Experimental results

Task: give the experimental result for Si ((111) face, 1683 K).
Answer: surface energy 1.1 J/m²

Q: What surface energy has been measured for UO2 ((111) face, extrapolated to 0 K, 0 K)?
A: 1.1 J/m².

Q: What surface energy has been measured for GaP ((100) face)?
A: 2.6 J/m².

Q: What surface energy has been measured for MgO ((100) face, effective fracture surface energy, in liquid N2, 77 K)?
A: 1.2 J/m².

Task: give the experimental result for LiF (78 K).
Answer: surface energy 0.34 J/m²

Task: give the experimental result for C (diamond, freshly cleaved, rounded value).
Answer: surface energy 5 J/m²

Task: give the experimental result for SiO2 ((10-10) face, quartz, fracture surface energy).
Answer: surface energy 1 J/m²

Q: What surface energy has been measured for BaF2 ((111) face, extrapolated to 0 K, 0 K)?
A: 0.28 J/m².

Task: give the experimental result for CaCO3 (R-3c, (10-11) face, calcite).
Answer: surface energy 0.23 J/m²

Task: give the experimental result for MgO ((100) face, 298 K).
Answer: surface energy 1.2 J/m²

Task: give the experimental result for GaP ((110) face, zinc-blende).
Answer: surface energy 1.9 J/m²

Q: What surface energy has been measured for CaF2 ((111) face, 77 K)?
A: 0.5 J/m².

Q: What surface energy has been measured for Si ((110) face)?
A: 1.9 J/m².